Values from experiment

As measured, Zn4Si2O7(OH)2(H2O) (Imm2, at 589 nm, hemimorphite, least principal value) is found to have a refractive index of 1.614.
As measured, SiO2 (amorphous, film, at 632.8 nm, deposited from TEOS at 700 C) is found to have a refractive index of 1.46.
H2O (ice, average, visible light) was studied experimentally, and its refractive index equals 1.3.
As measured, GaSe0.84S0.16 (at 1547 nm) is found to have a refractive index of 2.713.
KClO3 (at 589 nm, greatest principal value) was studied experimentally, and its refractive index equals 1.5241.
CaPb3Al2Si10O24(OH)6 (P63/mmc, at 589 nm, wickenburgite, along c) was studied experimentally, and its refractive index equals 1.648.
As measured, K2Ce(NO3)5(H2O)2 (at 647.6 nm, middle principal value) is found to have a refractive index of 1.5443.
As measured, LaSr(CO3)2(OH)(H2O) (Pnma, at 589 nm, ancylite-(La), natural mineral, part Ce for La, greatest principal value) is found to have a refractive index of 1.731.
Fe2(TeO3)2SO4(H2O)3 (at 589 nm, poughite, greatest principal value) was studied experimentally, and its refractive index equals 1.99.
Mg3ClB7O13 (at 589 nm, boracite) was studied experimentally, and its refractive index equals 1.66.
As measured, Ca2Pb3(PO4)3Cl (at 589 nm, in the basal plane) is found to have a refractive index of 1.935.
Ca(OH)2 (hexagonal, anisotropic crystal) was studied experimentally, and its refractive index equals 1.574.
As measured, Be3Al2Si6O18 (at 589 nm, beryl, in the basal plane) is found to have a refractive index of 1.568.
As measured, Si (at 11000 nm) is found to have a refractive index of 3.4176.
Cu2Mg2(PO4)2(OH)2(H2O)5 (at 589 nm, nissonite, middle principal value) was studied experimentally, and its refractive index equals 1.62.
As measured, InSb (at 248 nm) is found to have a refractive index of 1.307.
As measured, C (Fd-3m, at 546 nm, diamond, 293 K) is found to have a refractive index of 2.4235.
HgI2 (P42/nmc, at 589 nm, red tetragonal, in the basal plane) was studied experimentally, and its refractive index equals 2.748.
As measured, Cr2O3 (film, at 8000 nm) is found to have a refractive index of 2.1.
H5NiF7(H2O)6 (at 589 nm, middle principal value) was studied experimentally, and its refractive index equals 1.392.
Cu2Pb5(SO4)3(CO3)(OH)6 (at 589 nm, caledonite, least principal value) was studied experimentally, and its refractive index equals 1.818.
As measured, (NH4)3H(SO4)2 (at 589 nm, letovicite, triclinic, greatest principal value) is found to have a refractive index of 1.525.
As measured, Fe6(PO4)4(OH)5(H2O)4 (C2/c, at 589 nm, beraunite, greatest principal value) is found to have a refractive index of 1.815.
As measured, KFe2(PO4)2(OH)(H2O)2 (at 589 nm, leucophosphite, greatest principal value) is found to have a refractive index of 1.739.
KAlSi3O8 (at 589 nm, microcline (triclinic, ordered), least principal value) was studied experimentally, and its refractive index equals 1.514.
Ca3Mg(SiO4)2 (at 589 nm, merwinite, middle principal value) was studied experimentally, and its refractive index equals 1.712.
CaZrSi3O9(H2O)3 (R32, at 589 nm, calciohilairite, along c) was studied experimentally, and its refractive index equals 1.619.
Mg9B2O12(H2O)8 (at 589 nm, wightmanite, least principal value) was studied experimentally, and its refractive index equals 1.585.
As measured, Na12Ca3Fe2Si12O36 (Pnnm, at 589 nm, imandrite, natural mineral, Fe partly substituted by Mn, Ti, Zr, greatest principal value) is found to have a refractive index of 1.612.
As measured, NH4VO3 (at 589 nm, middle principal value) is found to have a refractive index of 1.927.
As measured, Al (at 492 nm) is found to have a refractive index of 0.68.
SbTaO4 (at 589 nm, stibiotantalite, greatest principal value) was studied experimentally, and its refractive index equals 2.457.